Table 2. Band gap of some solids
Material	E_g (eV)
calcium diphosphate	8.3
CaHg	0